Experimental results

## Ge (typical value, low doping, 300 K)
Measured results
hole mobility: 1900 cm²/(V s)

## Si (Fd-3m, diamond, second laboratory, drift, 300 K)
Measured results
hole mobility: 480 cm²/(V s)

## Ge (purest material available, drift, 300 K)
Measured results
hole mobility: 1900 cm²/(V s)

## Ge (1e+13 carriers per cm³, high purity, p-type, 300 K)
Measured results
hole mobility: 2000 cm²/(V s)